Ni (adiabatic, 293 K) by measurement -> elastic constant C11 253 GPa
Al (cubic, 298 K) by measurement -> elastic constant C11 108 GPa